Measured properties

- Na2Si2O5 (low-temperature form): density (measured) 2.57 g/cm³
- MnOTe (powder): density (measured) 5.08 g/cm³
- Cu3(IO3)6(H2O)2 (bellingerite): density (measured) 4.89 g/cm³
- P (white (yellow), cubic, 293 K): density (measured) 1.82 g/cm³
- SbSI (Pnma, 308 K): density (measured) 5.33 g/cm³
- FeP2: density (measured) 5.12 g/cm³
- Ba(Ni0.5Nb0.5)O3 (perovskite-type): density (measured) 6.29 g/cm³
- S: density (measured) 2.04 g/cm³